As measured, Y2(UO2)4(CO3)3O4(H2O)14 (kamotoite-(Y)) is found to have a monoclinic angle β of 99.857 °.
NpBr3(H2O)6 (monoclinic) was studied experimentally, and its monoclinic angle β equals 92.99 °.
As measured, Cr2P4O13 is found to have a monoclinic angle β of 105.54 °.
As measured, BaNa2(NHSO3)2 is found to have a monoclinic angle β of 102.29 °.
As measured, LiFeP2O7 is found to have a monoclinic angle β of 109.39 °.
K1.284Na0.716Al4(Si3Al)2O20(OH)4 (muscovite 2M1) was studied experimentally, and its monoclinic angle β equals 95.63 °.
CaC2O4(H2O) (whewellite, low-temperature derivative structure, 293 K) was studied experimentally, and its monoclinic angle β equals 107.03 °.
As measured, GaTe (GaTe type, monoclinic) is found to have a monoclinic angle β of 104.2 °.